compound	piezoelectric coefficient e14 (experimental) [C/m²]
GaAs (F-43m, sphalerite)	0.15